Measured properties

formula & method & Poisson's ratio \\
\hline
Th (polycrystal, derived from measured Young's and shear moduli, 298 K) & experiment & 0.25 \\
ZnS (sphalerite, isotropic polycrystal average) & experiment & 0.31 \\
Cu (fcc, commercial purity) & experiment & 0.35 \\
Pb (fcc, commercial purity) & experiment & 0.44 \\
Li (Im-3m, bcc) & experiment & 0.36 \\
Pb (Fm-3m, fcc, 298 K) & experiment & 0.44 \\
Ge (300 K) & experiment & 0.3 \\